- NaNO3 (for N-O): bond length (experimental) 1.241 Å
- CaAl2(Al2Si2)O10(OH)2 (Cc, margarite-2M1, mean over tetrahedral site T(1), about Si0.15Al0.85, for Al-O): bond length (experimental) 1.747 Å
- Li4GeO4 (mean distance, for Li-O): bond length (experimental) 1.99 Å
- K2Ru(NO)Cl5 (Ru to nitrosyl N, for Ru-N): bond length (experimental) 1.7 Å
- TiOF2 (powder, O and F disordered on same site, Ti-(F,O) distance, for Ti-F): bond length (experimental) 1.9 Å
- NbS2Cl2 (monoclinic, longer pair of bonds, for Nb-Cl): bond length (experimental) 2.62 Å
- KVO3(H2O) (terminal oxygen, for V-O): bond length (experimental) 1.66 Å
- SmTaO4 (P2/c, monoclinic, shortest of four Sm-O distances, for Sm-O): bond length (experimental) 2.346 Å
- CsH3(SO4)2 (S-OH bond, H2SO4 unit, for S-O): bond length (experimental) 1.537 Å
- RuAs2 (Pnnm, marcasite/loellingite type, four of the six cation-anion bonds, for Ru-As, 298 K): bond length (experimental) 2.468 Å
- Co2P4O12 (C2/c, powder, mean M-O distance, first of two six-coordinated cation sites, for Co-O): bond length (experimental) 2.11 Å
- KH2PO4 (P-O without hydrogen, not P-OH, for P-O): bond length (experimental) 1.51 Å
- CsIBr2 (shorter bond of asymmetric IBr2- ion, for I-Br): bond length (experimental) 2.62 Å
- Hg2AlF5(H2O)2 (I4cm, for Hg-Hg): bond length (experimental) 2.511 Å
- CaUO4 (R-3m, for Ca-O): bond length (experimental) 2.44 Å
- AlF3 (R-3c, α, VF3 type, for Al-F): bond length (experimental) 1.797 Å
- V3O5 (C2/c, monoclinic, shortest V-O distance, for V-O): bond length (experimental) 1.77 Å
- Nb3Se5Cl7 (P21/m, monoclinic, for Nb-Nb): bond length (experimental) 2.94 Å
- CaPd(CN)4(H2O)5 (C3 site, uncertainty about 0.05 A, for Pd-C): bond length (experimental) 1.99 Å
- ZnS (deduced from lattice constant, for Zn-S): bond length (experimental) 2.342 Å
- CaWO4 (I41/a, scheelite, for W-O): bond length (experimental) 1.783 Å
- N2H5BF4 (C2/c, to F(4) site, for B-F): bond length (experimental) 1.339 Å
- CuO (longer of two Cu-O distances, for Cu-O): bond length (experimental) 1.96 Å
- CaSi (Cmcm, CrB type, for Si-Si): bond length (experimental) 2.45 Å